Experimental results

Q: What diffusion prefactor D0 has been measured for Ag (for Ni)?
A: 21.9 cm²/s.